Measured properties

Q: What bond length has been measured for HfTe5 (Cmcm, paired Te(II) atoms within chain, for Te-Te)?
A: 2.763 Å.

Task: give the experimental result for KNiF3 (mean M-X distance, for Ni-F).
Answer: bond length 2.006 Å

Q: What bond length has been measured for CuBr2 (C2/m, CuBr2 type, monoclinic, for Cu-Br)?
A: 2.4 Å.

Task: give the experimental result for ZrO2 (monoclinic, bond IIb of ZrO7 polyhedron, for Zr-O).
Answer: bond length 2.22 Å

Q: What bond length has been measured for Cu(NH3)4I4 (for Cu-N)?
A: 2.025 Å.

Task: give the experimental result for KPt(NH3)Cl3 (Cl cis to NH3, for Pt-Cl).
Answer: bond length 2.35 Å

Q: What bond length has been measured for EuMo6S8 (R-3, Chevrel, shortest, to S(2), for Eu-S)?
A: 2.83 Å.

Q: What bond length has been measured for AgO (P21/c, powder, Ag(III) site, for Ag-O, 9 K)?
A: 2.008 Å.

Task: give the experimental result for Mg5(SiO4)2F1.3(OH)0.7 (P21/c, chondrodite, shortest of four, for Si-O).
Answer: bond length 1.617 Å

Task: give the experimental result for Cu(NH3)4(CuBr2)2 (mean metal-ammonia distance, for Cu-N).
Answer: bond length 1.996 Å

Q: What bond length has been measured for KAuO2 (Pmmm, powder, for Au-O)?
A: 2.08 Å.

Q: What bond length has been measured for K4MnCl6 (R-3c, K4CdCl6 type, for Mn-Cl)?
A: 2.54 Å.

Task: give the experimental result for BaNi2(PO4)2 (shorter of the listed distances for this pair, for P-O).
Answer: bond length 1.502 Å

Q: What bond length has been measured for Be (P63/mmc, α, hcp, for Be-Be)?
A: 2.221 Å.

Task: give the experimental result for KTaO3 (perovskite, for K-Ta).
Answer: bond length 3.45 Å

Task: give the experimental result for Li3Bi (cubic, for Li-Bi).
Answer: bond length 2.91 Å